Values from experiment

HoGa by measurement -> Curie temperature 63 K
Mn4N by measurement -> Curie temperature 756 K
Tb (ferromagnetic to antiferromagnetic transition) by measurement -> Curie temperature 221 K
CrPS4 (monolayer, approximate, exfoliated 1 and 3 layer flakes) by measurement -> Curie temperature 23 K
EuFe4Sb12 (Im-3, polycrystal, filled skutterudite, Eu occupancy not determined) by measurement -> Curie temperature 82 K
YCo3FeB by measurement -> Curie temperature 635 K
Nd(Co0.78Fe0.22)9Si2 (I41/amd, BaCd11 type, approximate, maximum of the composition series) by measurement -> Curie temperature 560 K
Li0.5Fe2.5O4 by measurement -> Curie temperature 940 K
La(Fe0.9Si0.1)13B0.2 (Fm-3c, NaZn13 type) by measurement -> Curie temperature 199 K
NH4CoFeF6 (Fd-3m, powder, modified pyrochlore, RbNiCrF6 type, approximate, disordered Co/Fe, ferrimagnetic or possibly spin-glass ordering) by measurement -> Curie temperature 11 K
Co56B24C20 (amorphous) by measurement -> Curie temperature 193 K
Pd0.975Ni0.025 by measurement -> Curie temperature 12 K